Measured properties

## Ca5(PO4)3F (apatite)
Lab-measured results
Vickers hardness: 6.463 GPa

## VC (film, diffusion layer on steel, load 2 N)
Lab-measured results
Vickers hardness: 22.3 GPa

## SiO2 (amorphous, vitreous silica, 100 g load)
Lab-measured results
Vickers hardness: 6.78 GPa

## B4C
Lab-measured results
Vickers hardness: 48.804 GPa

## Al2O3 (ceramic, 99.8% Al2O3, bulk density 3.96 g/cm3)
Lab-measured results
Vickers hardness: 18 GPa

## MgO (298 K)
Lab-measured results
Vickers hardness: 10 GPa

## Gd (hexagonal)
Lab-measured results
Vickers hardness: 0.57 GPa

## CaSO4(H2O)2 (gypsum)
Lab-measured results
Vickers hardness: 0.35 GPa